Laboratory data

compound, source, monoclinic angle β [°]
Na2HPO4(H2O)12 (monoclinic), experimental, 121
"Nb2O5 (β, monoclinic)", experimental, 116
"Bi3Sb0.8Pb0.2Sr4.1Ca3.9CuO15 (4441, monoclinic, oxygen content 15+delta)", experimental, 100
Ni(H2O)2B2P2O8(OH)2(H2O) (monoclinic), experimental, 90
"Pb3(TeO3)2Br2 (powder, monoclinic)", experimental, 104
"RbHSO4 (I (paraelectric, monoclinic), 298 K)", experimental, 121
"CaAl2Si4O12(H2O)3.5 (laumontite (leonhardite), partially dehydrated, 14 H2O per cell)", experimental, 112
CeCoGa (CeCoAl type), experimental, 103
LaLi(PO3)4 (type I), experimental, 126
"NiSO4(H2O)6 (β, monoclinic)", experimental, 98
"NaAl3(PO4)2(OH)4 (brazilianite, monoclinic)", experimental, 97
YbCl3 (monoclinic), experimental, 110